Reported measurements

By experiment, one obtains for ZnTe (optical measurements) an optical gap of 2.2 eV.
Measurements on C (diamond) yield an optical gap of 5.5 eV.
By experiment, one obtains for GeO2 (amorphous) an optical gap of 5.6 eV.
By experiment, one obtains for CuInS2 (bulk absorption edge) an optical gap of 1.6 eV.
Measurements on K0.5Bi0.5TiO3 (ceramic, direct, (αhν)^2 plot, UV-visible Tauc plot) yield an optical gap of 3.0 eV.
Measurements on YMnO3 (film, hexagonal) yield an optical gap of 1.6 eV.
Measurements on SnO2 (film, 5% Mg-doped, spin-coated, transmission Tauc plot) yield an optical gap of 3.7 eV.
Measurements on ZnO (approximate; linear fit extrapolated to 0 K, optical absorption, 0 K) yield an optical gap of 3.4 eV.
By experiment, one obtains for Ba5Ta4O15 (P-3m1, powder, hexagonal layered perovskite, UV-vis diffuse reflectance, 298 K) an optical gap of 4.0 eV.
Measurements on AgBr (powder, indirect, UV-vis DRS Tauc plot) yield an optical gap of 2.5 eV.
Measurements on Zn0.35Ni0.65O (Fm-3m, film, NaCl structure, PLD film on quartz, composition approximate from XPS, UV-VIS/NIR absorption) yield an optical gap of 3.3 eV.
By experiment, one obtains for SrCu2O2 (film, 6.1e+17 carriers per cm³, p-type, K-doped) an optical gap of 3.3 eV.
Measurements on Si (amorphous, film, hydrogenated (a-Si:H), glow discharge, approximate) yield an optical gap of 1.7 eV.
Measurements on EuSe (absorption edge) yield an optical gap of 1.8 eV.
Measurements on TiO2 (powder, UV-vis absorption) yield an optical gap of 3.2 eV.
By experiment, one obtains for Ba2LaBiO6 (C2/m, powder, monoclinic double perovskite, diffuse reflectance) an optical gap of 1.8 eV.
Measurements on Ge2Sb2Te5 (film, fcc, RF magnetron sputtered) yield an optical gap of 0.5 eV.
Measurements on TiO2 (film, unimplanted anodic passive film on Ti, photocurrent spectroscopy) yield an optical gap of 3.1 eV.
By experiment, one obtains for Ge33Se59Te8 (amorphous, film, optical transmission) an optical gap of 1.5 eV.
Measurements on SiC (amorphous, film, LPCVD at 650 C, unintentionally n-type, Tauc plot) yield an optical gap of 3.5 eV.
By experiment, one obtains for Be0.1Al0.9B12 (tetragonal, related to α-AlB12, composition approximate, optical absorption, 300 K) an optical gap of 2.1 eV.
By experiment, one obtains for HfS3 (P21/m, ZrSe3 type, optical absorption) an optical gap of 2.8 eV.
Measurements on GaTe (absorption threshold, below exciton peak, optical absorption, 4.2 K) yield an optical gap of 1.8 eV.
By experiment, one obtains for V2O5 (film, α, absorption edge in k spectrum, polycrystalline film on Al2O3, just below phase transition, 553 K) an optical gap of 1.5 eV.